[measured] Cu (from sound velocities, elastic): Debye temperature = 332 K